ZnCaOS is a wide-gap material. Its band gap is 3.7 eV. It takes about 1.63 eV to lift an electron across the band gap of BiSI.